Al (after neutron irradiation, from stored energy per resistivity recovery, for Al) | measured | Frenkel pair formation energy 4.3 eV
AgCl (for Ag) | measured | Frenkel pair formation energy 1.47 eV
AgBr | measured | Frenkel pair formation energy 1.2 eV
AgBr (tabulated as formation free energy, for Ag) | measured | Frenkel pair formation energy 1.1 eV
SrF2 (Fm-3m, fluorite, for F) | measured | Frenkel pair formation energy 2.58 eV
AgBr (Fm-3m, rock salt, for Ag) | measured | Frenkel pair formation energy 1.13 eV
AgI (β, for Ag) | measured | Frenkel pair formation energy 0.7 eV
AgBr (approximate value, for Ag) | measured | Frenkel pair formation energy 1.2 eV
CaF2 (Fm-3m, fluorite, for F) | measured | Frenkel pair formation energy 2.71 eV
AgCl | measured | Frenkel pair formation energy 1.44 eV
Al (for Al) | measured | Frenkel pair formation energy 3.9 eV
BaF2 (Fm-3m, fluorite, anion Frenkel pair, formation enthalpy, for F) | measured | Frenkel pair formation energy 1.91 eV